Values from experiment

Measurements on ZnS (at 8000 nm, Cleartran grade, 298 K) yield a refractive index of 2.221.

By experiment, one obtains for KCl (Fm-3m, at 589 nm, cubic, 293 K) a refractive index of 1.4903.

By experiment, one obtains for TlAl(SeO4)2(H2O)12 (at 589 nm, alum) a refractive index of 1.522.

Measurements on KNbO3 (at 532.1 nm, point group mm2, greatest principal value) yield a refractive index of 2.3807.

By experiment, one obtains for GaAs (F-43m, zincblende, 298 K) a refractive index of 3.34.

Measurements on AlSb (at the band-gap photon energy) yield a refractive index of 3.5.

By experiment, one obtains for Na0.38Ca0.612K0.008Al1.612Si2.388O8 (at 589 nm, labradorite, natural, middle principal value) a refractive index of 1.565.

By experiment, one obtains for KB5O8(H2O)4 (at 216.8 nm, along c, 298 K) a refractive index of 1.4962.

By experiment, one obtains for GaAs (at 10000 nm) a refractive index of 3.2774.

Measurements on Y2O3 (bcc) yield a refractive index of 1.92.

By experiment, one obtains for Al2SiO5 (at 589 nm, kyanite, mineral) a refractive index of 1.72.

By experiment, one obtains for FeSO4(H2O)7 (at 589 nm, greatest principal value) a refractive index of 1.4856.

Measurements on MnSO4(H2O)4 (P21/c, at 589 nm, greatest principal value) yield a refractive index of 1.522.

Measurements on Sm2SiO4 (at 589 nm, greatest principal value) yield a refractive index of 1.865.

By experiment, one obtains for GaSe (at 1150 nm, in the basal plane) a refractive index of 2.899.

By experiment, one obtains for MnFe2(PO4)2(OH)2(H2O)6 (P-1, at 589 nm, strunzite, greatest principal value) a refractive index of 1.72.

By experiment, one obtains for AgGaS2 (at 1064 nm, along c) a refractive index of 2.4012.

Measurements on Mg3B2O6 (at 589 nm, greatest principal value, 298 K) yield a refractive index of 1.6748.

Measurements on Nd0.05Y0.95Al3(BO3)4 (at 436 nm, along c) yield a refractive index of 1.718.

Measurements on SiO2 (at 589 nm, quartz, smoky quartz, greatest principal value) yield a refractive index of 1.55.

By experiment, one obtains for KCl (at 656.3 nm, 291 K) a refractive index of 1.4872.

Measurements on Gd3Sc2Ga3O12 (Nd-doped) yield a refractive index of 1.925.

By experiment, one obtains for P (at 589 nm, optically isotropic form) a refractive index of 2.117.

By experiment, one obtains for CuGaS2 (at 10600 nm, tetragonal, in the basal plane) a refractive index of 2.436.